{"formula": "Ni71.3Co0.4Cu28.1 (polycrystal)", "source": "experimental", "Curie temperature [K]": 347}
{"formula": "Fe0.1Pd0.9", "source": "experimental", "Curie temperature [K]": 237}
{"formula": "Eu3SiO5", "source": "experimental", "Curie temperature [K]": 4}
{"formula": "Sr2Fe0.92V0.08MoO6 (polycrystal, in 0.05 T; partial B-site antisite disorder)", "source": "experimental", "Curie temperature [K]": 347}